Reported measurements

LiF (1s, relative to vacuum level, for Li) was studied experimentally, and its core-level binding energy equals 59.9 eV.
As measured, TiO2 (P42/mnm, powder, rutile, O 1s, lattice oxygen, natural rutile with Fe and V impurities, for O) is found to have a core-level binding energy of 529.77 eV.
MgCl2(H2O)6 (Mg 1s, for Mg) was studied experimentally, and its core-level binding energy equals 1304.8 eV.
W (4d3/2, for W) was studied experimentally, and its core-level binding energy equals 256 eV.
As measured, Zr0.65Ti0.35O2 (film, 3d3/2, for Zr) is found to have a core-level binding energy of 184.5 eV.
As measured, In2O3 (film, 3d3/2, film 3-4 nm thick, for In) is found to have a core-level binding energy of 452.13 eV.
As measured, BaTiO3 (film, hexagonal, 2p3/2, nanocrystals in amorphous film, for Ti) is found to have a core-level binding energy of 457.53 eV.
As measured, K2BeF4 (3s, charging-corrected, relative to vacuum, for K) is found to have a core-level binding energy of 38.6 eV.